{"formula": "Mo0.831Cr0.169 (for Cr, 1473 to 1623 K)", "source": "experimental", "activation energy of diffusion [kJ/mol]": 304}
{"formula": "Ni0.79Co0.21 (for Ni, 1439 to 1683 K)", "source": "experimental", "activation energy of diffusion [kJ/mol]": 262}
{"formula": "Co2SiO4 (Pnma, olivine, at unit SiO2 activity, for O)", "source": "experimental", "activation energy of diffusion [kJ/mol]": 456}
{"formula": "Al0.527Ni0.473 (polycrystal, for Co, 1323 to 1623 K)", "source": "experimental", "activation energy of diffusion [kJ/mol]": 237}